{"formula": "Mn3Rh (Pm-3m, L1_2 (Cu3Au type), ordered)", "source": "lab-measured", "magnetic order": "antiferromagnetic"}
{"formula": "CeRhIn5 (P4/mmm, spiral along c-axis)", "source": "lab-measured", "magnetic order": "antiferromagnetic"}
{"formula": "UAsTe (I4/mmm, UGeTe type)", "source": "lab-measured", "magnetic order": "ferromagnetic"}
{"formula": "UPt3 (persists in superconducting state)", "source": "lab-measured", "magnetic order": "antiferromagnetic"}
{"formula": "CePdAl (P-62m, powder, ZrNiAl type, partially ordered, one third of Ce moments disordered)", "source": "lab-measured", "magnetic order": "antiferromagnetic"}
{"formula": "BiFeO3 (canted, weak ferromagnetic moment)", "source": "lab-measured", "magnetic order": "antiferromagnetic"}
{"formula": "FeMn (disordered fcc, noncollinear, four sublattices)", "source": "lab-measured", "magnetic order": "antiferromagnetic"}
{"formula": "EuTiO3 (cubic perovskite, G-type, below 5.3 K)", "source": "lab-measured", "magnetic order": "antiferromagnetic"}
{"formula": "Fe5Si3 (P63/mcm, Mn5Si3 type (D8_8), metastable phase retained at room temperature)", "source": "lab-measured", "magnetic order": "ferromagnetic"}
{"formula": "K4Fe3F12 (cation-deficient layered perovskite)", "source": "lab-measured", "magnetic order": "ferrimagnetic"}
{"formula": "CoF2 (small ferromagnetic moment frequently present)", "source": "lab-measured", "magnetic order": "antiferromagnetic"}
{"formula": "GdCo2B2 (I4/mmm, polycrystal, body-centred tetragonal)", "source": "lab-measured", "magnetic order": "antiferromagnetic"}
{"formula": "Cu2MnAl (Heusler, ordered, ordered condition)", "source": "lab-measured", "magnetic order": "ferromagnetic"}
{"formula": "Ni3Al (weak itinerant)", "source": "lab-measured", "magnetic order": "ferromagnetic"}
{"formula": "Y6Fe23 (crystalline compound, not amorphous)", "source": "lab-measured", "magnetic order": "ferromagnetic"}
{"formula": "LaMnO3 (Pnma, orthorhombic perovskite (Pbnm), A-type layered, slightly canted with weak ferromagnetic component)", "source": "lab-measured", "magnetic order": "antiferromagnetic"}
{"formula": "CoCrFeNiAl0.25 (at low temperature; paramagnetic at 300 K)", "source": "lab-measured", "magnetic order": "ferromagnetic"}
{"formula": "BaMnF4 (noncollinear)", "source": "lab-measured", "magnetic order": "antiferromagnetic"}
{"formula": "EuPt2Ge2", "source": "lab-measured", "magnetic order": "antiferromagnetic"}
{"formula": "GdBa2Cu3O7 (Gd moment ordering, oxygen content 7-δ)", "source": "lab-measured", "magnetic order": "antiferromagnetic"}
{"formula": "Fe2O3 (R-3c, hematite (α), collinear, spins along c; canted weak ferromagnet beyond Morin transition)", "source": "lab-measured", "magnetic order": "antiferromagnetic"}
{"formula": "MnBi (hexagonal)", "source": "lab-measured", "magnetic order": "ferromagnetic"}
{"formula": "Eu2SiO4 (orthorhombic)", "source": "lab-measured", "magnetic order": "ferromagnetic"}
{"formula": "SmRh4B4 (P42/nmc, CeCo4B4 type)", "source": "lab-measured", "magnetic order": "antiferromagnetic"}
{"formula": "CrSb (P63/mmc, NiAs type, first-order type ordering)", "source": "lab-measured", "magnetic order": "antiferromagnetic"}
{"formula": "CsCoBr3", "source": "lab-measured", "magnetic order": "antiferromagnetic"}
{"formula": "Gd (cone-like structure at low temperature)", "source": "lab-measured", "magnetic order": "ferromagnetic"}
{"formula": "Ce2.15Pd1.95In0.9 (P4/mbm, polycrystal, Mo2B2Fe type)", "source": "lab-measured", "magnetic order": "ferromagnetic"}
{"formula": "Er (ferromagnetic helicoid)", "source": "lab-measured", "magnetic order": "ferromagnetic"}
{"formula": "Ni2Mn0.7Cu0.3Ga0.84Al0.16 (polycrystal, martensite)", "source": "lab-measured", "magnetic order": "ferromagnetic"}
{"formula": "Mn3Al2Ge3O12 (Ia-3d, garnet)", "source": "lab-measured", "magnetic order": "antiferromagnetic"}
{"formula": "V2O3 (AFI)", "source": "lab-measured", "magnetic order": "antiferromagnetic"}